Laboratory data

According to lab measurements, Fe2O3 (α, approximate, n-type) has a band gap of 2.1 eV.

According to lab measurements, Ga2S3 has a band gap of 3.4 eV.

According to lab measurements, Cu2S (indirect) has a band gap of 1.2 eV.

According to lab measurements, ZnS (film, chemical bath deposited buffer layer) has a band gap of 3.6 eV.